Laboratory data

composition & method & unit cell \\
\hline
ZrP2O7 (K6_1 type) & experiment & a = 8.2 Å \\
Co(NH3)6Br2 (J1_1 type) & experiment & a = 10.41 Å \\
VTe2 (octahedral coordination) & experiment & a = 3.6 Å, c = 6.45 Å \\
FeZr3 (BRe3 type) & experiment & a = 3.34 Å, b = 10.99 Å, c = 8.81 Å \\
(LaS)1.20CrS2 (misfit layer, LaS layer subcell) & experiment & b = 5.75 Å \\
Fe0.920O (Fm-3m, wüstite, rocksalt type) & experiment & a = 4.29 Å \\
CaHBr (P4/nmm, PbFCl type) & experiment & a = 3.86 Å, c = 7.91 Å \\
Tl1.7Ba2Ca1.06Cu2.32O8 (tetragonal, unspecified oxygen excess delta) & experiment & a = 3.86 Å, c = 29.39 Å \\
MnTe2 (Pa-3, C2) & experiment & a = 6.95 Å \\
Mn2O3 (Ia-3, cubic bixbyite, 482 K) & experiment & a = 9.43 Å \\
Cs3Sb (Cs3Sb type (or BiF3 type)) & experiment & a = 9.15 Å \\
Mn2(OH)3Cl (kempite) & experiment & a = 6.49 Å, b = 9.52 Å, c = 7.12 Å \\
Ca0.07Mn0.02Mg6.00Fe0.97Si8O22(OH)2 (P-cummingtonite) & experiment & a = 9.48 Å, b = 18 Å, c = 5.29 Å \\
K0.30MoO3 (blue bronze) & experiment & a = 16.23 Å, b = 7.55 Å, c = 9.86 Å \\
TbB4 (tetragonal) & experiment & a = 7.12 Å, c = 4.03 Å \\
Cs2CoCl4 & experiment & a = 9.74 Å, b = 7.39 Å, c = 12.97 Å \\
LaFeSi (P4/nmm, Cu2Sb type) & experiment & a = 4.05 Å, c = 7.18 Å \\
CuAl2 (I4/mcm, khatyrkite) & experiment & a = 6.07 Å, c = 4.89 Å \\
Sn20Zn4P20.8I8 (Pm-3n, clathrate type-I) & experiment & a = 10.88 Å \\
CoO (Fm-3m, NaCl type (B1)) & experiment & a = 4.27 Å \\
CaMnO3 (perovskite, pseudocubic doubled cell, 90% of Mn is Mn4+) & experiment & a = 7.46 Å \\
PbNbS3 (orthorhombic) & experiment & c = 23.9 Å \\
C (P63/mmc, graphite, graphite from fully annealed Fe-C-Si alloy, slight layer disorder, 298 K) & experiment & c = 6.72 Å \\
Tb2Ge2O7 (P41212, powder, Er2Ge2O7 type) & experiment & a = 6.86 Å, c = 12.47 Å \\